Laboratory data

Task: give the experimental result for KBr (85 K).
Answer: electron mobility 110 cm²/(V s)

Q: What electron mobility has been measured for Si (6.1e+15 carriers per cm³, minority carriers, p-type Czochralski, compensated with B and P; carrier density is of holes)?
A: 656 cm²/(V s).

Q: What electron mobility has been measured for GaAs (3e+18 carriers per cm³, n-type, Te-doped, 298 K)?
A: 2500 cm²/(V s).

Q: What electron mobility has been measured for GaN (low doping, 298 K)?
A: 1250 cm²/(V s).

Q: What electron mobility has been measured for ZnO (film, 7.5e+19 carriers per cm³, Ga-doped, n-type, sputtered, annealed in O2 at 550 C, Hall)?
A: 23 cm²/(V s).

Task: give the experimental result for TiO2 (n-type, slightly oxygen-deficient, 298 K).
Answer: electron mobility 0.1 cm²/(V s)

Q: What electron mobility has been measured for Al0.3Ga0.7As (doped n-type, majority carriers, 298 K)?
A: 1400 cm²/(V s).

Task: give the experimental result for Si (1e+16 carriers per cm³, n-type, low field).
Answer: electron mobility 1250 cm²/(V s)